formula & method & band gap [eV] \\
\hline
ZrO2 (tetragonal, direct) & experiment & 5.78 \\
InSb (low temperature, value not stated; from injection laser data) & experiment & 0.24 \\
Nb2O5 (crystallized) & experiment & 3.4 \\
GaN (film, cubic, band-to-band emission energy, GaN grown in U-grooves on Si(100), cathodoluminescence, 5.7 K) & experiment & 3.29 \\
ZnTe & experiment & 2.4 \\
Ga2O3 (β, approximate) & experiment & 4.8 \\
CsInSnSe4 (orthorhombic) & experiment & 2.15 \\
GeBi2Te4 (hexagonal) & experiment & 0.23 \\
Rh2O3 (I) & experiment & 1.4 \\
ZnS (wurtzite, direct, T up to about 10 K, 10 K) & experiment & 3.91 \\
CuGaS2 (I-42d, direct, A transition, E parallel c, electroreflectance, 300 K) & experiment & 2.43 \\
ZnO (film) & experiment & 3.28 \\